Laboratory data

BaFe18O27 (P63/mmc, W, 298 K) | measured | density 5.31 g/cm³
Pb4Al2(SiO3)7 (plumalsite) | measured | density 4.38 g/cm³
(NH4)2PtCl6 (cubic, 298 K) | measured | density 3.065 g/cm³
CaSi2 (R-3m, C12) | measured | density 2.5 g/cm³